Reported measurements

- Mn (heat of atomization at 298 K, 298 K): cohesive energy (measured) 286 kJ/mol